Reported measurements

[measured] Ba7.96Ga15.9Sn30.05 (I-43m, 4.1e+19 carriers per cm³, type-VIII clathrate, n-type, Sn flux, Hall, 300 K): electron mobility = 27.4 cm²/(V s)
[measured] Tl6SeI4: electron mobility = 112 cm²/(V s)